When Ga2O3 (C2/m, (001) face, β, UV transmission) is measured, the optical gap is 4.7 eV.

Researchers measured Cu2O (film, 1 wt% Co-doped, SILAR-grown) and found that its optical gap is 2.03 eV.

Researchers measured Si (amorphous) and found that its optical gap is 1.7 eV.

When SiC (R3m, 15R, indirect exciton energy gap (below band gap by exciton binding energy), optical absorption, 6 K) is measured, the optical gap is 2.99 eV.

When ZrO2 (P42/nmc, tetragonal) is measured, the optical gap is 5.87 eV.

When CsF (optical, 300 K) is measured, the optical gap is 9.0 eV.

When CdS (300 K) is measured, the optical gap is 2.42 eV.

Researchers measured Cs2Te (film, optical absorption edge) and found that its optical gap is 3.5 eV.